Pd2Si has no band gap: it is a metal. Pd2ZrAl has a band gap of 0 eV. It is a metal.